Experimental results

[lab-measured] BiTeBr (P-3m1, hexagonal layered, 298 K): unit cell = a = 4.23 Å, c = 6.48 Å
[lab-measured] Na4Mn3(PO4)2P2O7 (orthorhombic): unit cell = a = 18.027 Å, b = 6.657 Å, c = 10.769 Å
[lab-measured] AgFe3(SO4)2(OH)6 (argentojarosite, synthetic): unit cell = c = 16.58 Å
[lab-measured] K2Ga2Sb3 (monoclinic): unit cell = a = 14.743 Å, b = 7.185 Å, c = 16.584 Å
[lab-measured] NaFeF3 (GdFeO3 type, Pnma setting): unit cell = a = 5.661 Å, b = 7.88 Å, c = 5.484 Å
[lab-measured] NH4NO3 (V): unit cell = a = 7.885 Å
[lab-measured] NbN (cubic): unit cell = a = 4.419 Å
[lab-measured] TiN (cubic): unit cell = a = 4.235 Å